Reported measurements

AlN (bulk) by measurement -> piezoelectric coefficient d31 -2.8 pC/N